## PbS (galena, from infrared measurement, 298 K)
Experimental results
static permittivity: 200

## (Ca0.4Sm0.4TiO3)0.7(Li0.5Nd0.5TiO3)0.3 (ceramic, perovskite, at microwave frequency)
Experimental results
static permittivity: 99

## Zn1.9Ti0.3Zr0.6Fe0.2O4 (β)
Experimental results
static permittivity: 30

## SrSO4 (celestine, principal axis 3)
Experimental results
static permittivity: 8.3

## CdSe (P63mc, wurtzite, clamped, in the basal plane)
Experimental results
static permittivity: 9.53

## Mg3(VO4)2 (Cmce, ceramic, orthorhombic, microwave frequency, sintered at 1050 C)
Experimental results
static permittivity: 9.1

## Sr0.6Ba0.4Nb2O6 (ceramic, approximate typical value)
Experimental results
static permittivity: 607

## ZnAl1.9(Zn0.5Ti0.5)0.1O4 (ceramic, microwave frequency)
Experimental results
static permittivity: 9.1

## GaAs (F-43m, zincblende)
Experimental results
static permittivity: 13

## Pb0.36Ca0.64Fe0.5333W0.0667Nb0.4O3 (ceramic, microwave frequency)
Experimental results
static permittivity: 71.4

## Ba0.75Sr0.25TiO3 (film, 60 nm film, rf sputtered, Pt electrodes)
Experimental results
static permittivity: 400

## GaSb (F-43m, zincblende, 4 K)
Experimental results
static permittivity: 15.69

## Pb2Bi4Ti5O18 (ceramic, co-precipitation, 95% dense, 298 K)
Experimental results
static permittivity: 220

## PbNb2O6 (ceramic, poled ceramic, along poling axis, ultrasonic frequency, along c, 298 K)
Experimental results
static permittivity: 225

## LiNbO3 (constant stress (free), in the basal plane)
Experimental results
static permittivity: 84

## SiO2 (amorphous, film, thermally grown)
Experimental results
static permittivity: 3.9